Experimental results

| formula | Grüneisen parameter, measured |
|---|---|
| KCl | 1.4 |
| W (heat capacity taken from Debye model, 298 K) | 1.7 |
| Mg2SiO4 | 1.1 |
| Mg2SiO4 (thermodynamic gamma) | 1.2 |
| FeS2 (pyrite) | 1.5 |
| Al (298 K) | 2.1 |
| Au (nominal value, 300 K) | 2.9 |
| Na (bcc, from expansion, compressibility and heat capacity, 298 K) | 1.2 |
| MgAl2O4 (spinel) | 1.4 |
| MgO (1800 K) | 1.5 |